KH2PO4 (298 K) was studied experimentally, and its heat capacity equals 119 J/(mol K).

ZrSi2 (298.15 K) was studied experimentally, and its heat capacity equals 64.71 J/(mol K).

As measured, Zr (mean over the temperature range, 273 to 373 K) is found to have a heat capacity of 25.2 J/(mol K).

As measured, PbO (red, 298.15 K) is found to have a heat capacity of 46.4 J/(mol K).

Cu (mean value, about room temperature to 100 C) was studied experimentally, and its heat capacity equals 25.3 J/(mol K).

Se (grey, 298 K) was studied experimentally, and its heat capacity equals 25.38 J/(mol K).

As measured, TiB2 is found to have a heat capacity of 43.8 J/(mol K).

Au (approximate value, 294 K) was studied experimentally, and its heat capacity equals 25 J/(mol K).